Experimental results

As measured, PuH3 (hexagonal) is found to have a Curie temperature of 101 K.

Yb2Mn2O7 (Fd-3m, pyrochlore) was studied experimentally, and its Curie temperature equals 38 K.

Co (Fm-3m, fcc, approximate value) was studied experimentally, and its Curie temperature equals 1400 K.

As measured, GaV4S8 is found to have a Curie temperature of 13 K.

PuGa3 (R-3m, trigonal (R-3m)) was studied experimentally, and its Curie temperature equals 21 K.

As measured, RbNiF3 (hexagonal, ferrimagnet) is found to have a Curie temperature of 139 K.

MnVO3 (MnVO3 I, triclinic distorted ilmenite) was studied experimentally, and its Curie temperature equals 70 K.

As measured, Cu0.8Co0.2Fe2O4 is found to have a Curie temperature of 738 K.

Pt0.68Fe0.32 (ferromagnetic above 112 K, antiferromagnetic at low temperature) was studied experimentally, and its Curie temperature equals 155 K.

As measured, Co2Mn2C (perovskite) is found to have a Curie temperature of 733 K.

As measured, La0.79Ca0.21MnO3 (ceramic) is found to have a Curie temperature of 192.6 K.

As measured, EuSe (zero field, antiferromagnetic between 2.8 and 4.6 K) is found to have a Curie temperature of 2.8 K.

As measured, La0.7Ca0.3MnO3 (approximate) is found to have a Curie temperature of 230 K.

As measured, Cr0.5Co0.5Ge4 (powder, pseudo-tetragonal, beta-NiHg4-related) is found to have a Curie temperature of 240 K.

As measured, Mn2CoAl (F-43m, film, inverse Heusler, bulk-like polycrystalline) is found to have a Curie temperature of 720 K.

As measured, NdFe11TiN0.5 (I4/mmm, ThMn12 type) is found to have a Curie temperature of 723 K.